Values from experiment

compound	isomer shift (measured) [mm/s]
SnI4 (relative to BaSnO3 source, for Sn)	1.47